According to lab measurements, K1.33Fe10.27Cd0.73O16.87 (R-3m, β"-alumina type) has a unit cell of a = 6 Å, c = 35.91 Å.
According to lab measurements, Mn2GeO4 (α (olivine type)) has a unit cell of a = 5.06 Å, b = 10.72 Å, c = 6.29 Å.